formula, source, Young's modulus [GPa]
"Al (from single-crystal elastic compliances, along [111], 298 K)", lab-measured, 75.8
"AgCl (Fm-3m, rock salt, along [100])", lab-measured, 32.1
Al2O3 (1363 K), lab-measured, 379
"MgAl2O4 (ceramic, spinel, 1073 K)", lab-measured, 227
"Si3N4 (ceramic, commercial gas-pressure sintered and HIPed ceramic)", lab-measured, 308
"Y3Al5O12 (Ia-3d, ceramic, garnet, Nd-doped laser ceramic)", lab-measured, 283.6
"Fe (Im-3m, bcc)", lab-measured, 211.8
Al, lab-measured, 72.2
"Ni (unmagnetised, hard, 293 K)", lab-measured, 219.2
"Cu (annealed bulk metal, 298 K)", lab-measured, 117
"SiC (ceramic, commercial sintered, density 3.10 g/cm3)", lab-measured, 410
SiO2 (in the basal plane), lab-measured, 76.53
Bi (in tension), lab-measured, 31.7
"MgAl2O4 (ceramic, dense, grain size 10 um, 298 K)", lab-measured, 295
"Cu (film, electrodeposited, nanocrystalline (54-76 nm grains), indented in plan view, on ferritic steel)", lab-measured, 140
U, lab-measured, 208